Reported measurements

Researchers measured Na25BaY2(CO3)11(HCO3)4(SO4)2F2Cl (P63/m, mineevite-(Y)) and found that its density is 2.9 g/cm³.
Researchers measured Na4Al3Si3O12Cl (sodalite, mean specific gravity of gem material) and found that its density is 2.3 g/cm³.
When Na (cubic, 298 K) is measured, the density is 0.97 g/cm³.
When SnO2 (P42/mnm, cassiterite, from X-ray cell) is measured, the density is 7 g/cm³.